Experimental results

When RbI is measured, the unit cell is a = 7.3 Å.

Researchers measured B (tetragonal) and found that its unit cell is c = 5.06 Å.